Measured properties

composition & method & static permittivity \\
\hline
SbCl3 (at 357 MHz, 291 K) & experiment & 5.4 \\
SrTiO3 (film, rf sputtered on silicon) & experiment & 300 \\
Ca0.4Li0.25Nd0.2833Dy0.0333TiO3 (ceramic, microwave) & experiment & 103 \\
Ba0.94Sr0.06Zr0.18Ti0.82O3 (film, at 200 Hz, 3 um thick film, near Curie temperature) & experiment & 1120 \\
Nb2O5 (ceramic, at 1 MHz) & experiment & 67 \\
Mg4Nb1.9375V0.0625O9 (ceramic, corundum-type, at microwave frequencies) & experiment & 12 \\
Si (below 1 kHz, 298 K) & experiment & 12 \\
KBr (at lowest measured infrared frequency) & experiment & 4.6 \\
Mg3Nd4Al44O75 (ceramic, at microwave frequency) & experiment & 15 \\
Pb(TaO3)2 (ceramic, orthorhombic, small-signal, approximate, 298 K) & experiment & 300 \\
Ca0.7Nd0.3Ti0.7Al0.3O3 (ceramic, perovskite, at microwave frequency) & experiment & 44 \\
K2Ni(SO4)2(H2O)6 (along c) & experiment & 5.5 \\
AlP (F-43m, zincblende) & experiment & 9.9 \\
Bi1.5ZnNb1.5O7 (film, rf sputtered at room temperature, gate insulator) & experiment & 51 \\
TiO2 (P42/mnm, rutile, mean value over crystal directions) & experiment & 110 \\
S (n squared at 50 GHz) & experiment & 4 \\